Measured properties

compound	extinction coefficient (experimental)
C (amorphous, film, at 632 nm, diamond-like carbon, laser-ablated from graphite, 1064 nm, 5e11 W/cm2, 25% sp2)	0.32
Ag (film, at 582 nm)	3.85
BeO (at 10600 nm)	1.402
Au (at 191.6 nm)	1.203
Cr (at 10000 nm, 300 K)	27.7
Hf (at 1240 nm, in the basal plane)	3.76
Se (at 281 nm, in the basal plane)	1.7263
Ni (at 940 nm)	4.92
Ni (at 2480 nm)	9.64
Ge (at 413.3 nm)	2.145
Ni (at 1550 nm)	6.82
Co (at 4762 nm)	15.7